{"formula": "AlBr3", "source": "lab-measured", "heat of fusion [kJ/mol]": 11.3}